Ru2Zr is metallic, so its energy gap is 0 eV. B4Ru4Y is a metal, with no energy gap.